## Si (for Tl, 1378 to 1633 K)
Measured results
activation energy of diffusion: 3.9 eV